Experimental results

According to lab measurements, Si ((111) face, clean cleaved surface, with Cu) has a Schottky barrier for electrons of 0.75 eV.
In the laboratory, SiC (P63mc, (0001) face, 4H, as deposited, with Au) shows a Schottky barrier for electrons of 1.8 eV.
In the laboratory, BaHf0.5Ti0.5O3 (Pm-3m, film, cubic perovskite, optical gap minus valence band offset, with TiN) shows a Schottky barrier for electrons of 0.7 eV.
According to lab measurements, GaP (n-type; average where reported values spread, with Al, 300 K) has a Schottky barrier for electrons of 1.06 eV.
According to lab measurements, Ga2O3 (β, Si-doped n-type, indium zinc tin oxide (IZTO) contact, ideality factor 1.03, 298 K) has a Schottky barrier for electrons of 1.29 eV.
According to lab measurements, Si ((001) face, n-type, laterally homogeneous value, zero-bias, includes image-force lowering, with PtSi) has a Schottky barrier for electrons of 0.876 eV.
According to lab measurements, Si ((111) face, n-type Si, tetragonal alpha-FeSi2, probably inhomogeneous contact, with FeSi2) has a Schottky barrier for electrons of 0.83 eV.
According to lab measurements, GaAs (n-type, NH4OH:H2O cleaned, as-deposited contact, with Ti) has a Schottky barrier for electrons of 0.76 eV.
In the laboratory, Si (n-type, with Pt2Si) shows a Schottky barrier for electrons of 0.78 eV.
In the laboratory, GaN (film, 3e+17 carriers per cm³, n-type, flat-band barrier, as-deposited Ti, with Ti, 298 K) shows a Schottky barrier for electrons of 0.58 eV.
In the laboratory, SiC (P63mc, (000-1) face, 6H, n-type, C-terminated, Cu deposited at room temperature, with Cu) shows a Schottky barrier for electrons of 1.5 eV.
According to lab measurements, SiC (P63mc, 4H, 1-8 ML graphene contact, Si sublimation, with C) has a Schottky barrier for electrons of 0.36 eV.